- W5Si3 (P63/mcm, hexagonal, stabilized by carbon): unit cell (experimental) a = 7.18 Å, c = 4.84 Å
- LiZn0.5Ti1.5O4 (spinel, with cation-ordering superstructure): unit cell (experimental) a = 8.37 Å
- Kr (fcc, 80 K): unit cell (experimental) a = 5.69 Å
- AlP (300 K): unit cell (experimental) a = 5.467 Å
- (NH4)2Ga2Ge2Se8 (monoclinic): unit cell (experimental) a = 7.462 Å, b = 12.302 Å, c = 17.633 Å
- Sr10(PO4)6F2 (P63/m, apatite): unit cell (experimental) c = 7.289 Å
- Re0.65Ta0.35 (I-43m, A12): unit cell (experimental) a = 9.762 Å
- CeCo5.76Mn6.24 (I4/mmm, ThMn12 type, approximate composition, Mn-rich limit): unit cell (experimental) a = 8.531 Å, c = 4.773 Å